When VI2 is measured, the magnetic order is antiferromagnetic.
Researchers measured Fe2O3 (maghemite (γ, cubic)) and found that its magnetic order is ferrimagnetic.
When CePt2 is measured, the magnetic order is antiferromagnetic.
When Fe0.5Li0.5Cr2O4 (spinel) is measured, the magnetic order is ferrimagnetic.
Researchers measured BaFe12O19 (magnetoplumbite type) and found that its magnetic order is ferrimagnetic.
Researchers measured InMnO3 (hexagonal) and found that its magnetic order is antiferromagnetic.
When HoVO4 (hyperfine-enhanced Ho nuclear spin ordering) is measured, the magnetic order is antiferromagnetic.
Researchers measured Ni2MnGa (martensite) and found that its magnetic order is ferromagnetic.
When Fe80P12.5C7.5 (amorphous, splat cooled) is measured, the magnetic order is ferromagnetic.
When La0.7Sr0.3Mn0.9Cr0.1O3 (R-3c, polycrystal) is measured, the magnetic order is ferromagnetic.
When NaNiO2 (monoclinic, A-type, ferromagnetic layers coupled antiparallel) is measured, the magnetic order is antiferromagnetic.
When FeMnO3 (Ia-3, bixbyite, below 36 K; ferrimagnetic at room temperature) is measured, the magnetic order is antiferromagnetic.
Researchers measured Fe5Si3 (P63/mcm, Mn5Si3 type (D8_8), metastable phase retained at room temperature) and found that its magnetic order is ferromagnetic.
Researchers measured Fe0.03Pd0.97 (disordered fcc) and found that its magnetic order is ferromagnetic.
Researchers measured CrSBr (Pmmn, FeOCl type) and found that its magnetic order is antiferromagnetic.
Researchers measured Fe (cubic) and found that its magnetic order is ferromagnetic.